Task: give the experimental result for NaNO3 (soda niter, 298 K).
Answer: standard entropy 27.8 cal/(mol K)